Experimental results

| composition | bond length [Å], experimental |
|---|---|
| Tl2Mo6Te6 (P63/m, Tl2Mo6Se6 type, shortest of the cation-chalcogen distances, for Tl-Te) | 3.52 |
| Sn3(PO4)2 (mean, 3-coordinate Sn, for Sn-O) | 2.15 |
| Sr3Ir2O7 (orthorhombic Bbca, average in-plane bond, for Ir-O, in the basal plane) | 1.989 |
| Ca2P2O7 (P21/c, α, mean over first eight-coordinated metal site, for Ca-O, 298 K) | 2.5 |
| Mn15Si26 (tI164 chimney-ladder, shortest of several distances, for Mn-Si) | 2.27 |
| Cs11O3Rb7 (P212121, mean, Cs coordinated by three O, for Cs-O) | 2.96 |
| SiO2 (tridymite, tetrahedral metal coordination, for Si-O) | 1.606 |
| Nb3Cl5O2 (Pnnm, Nb2-Nb2 within cluster, Cl-bridged edge, for Nb-Nb, 295 K) | 2.847 |
| CaF2 (fluorite, for Ca-F) | 2.36 |
| SO3 (β (asbestos), bridging oxygen, for S-O) | 1.59 |
| Hf (α, hP2, for Hf-Hf, 298 K) | 3.127 |
| Nb6F15 (cubic, bridging F, for Nb-F) | 2.05 |